Reported measurements

Measurements on Ta yield a Young's modulus of 181 GPa.

Measurements on B (thermally formed fibers) yield a Young's modulus of 400 GPa.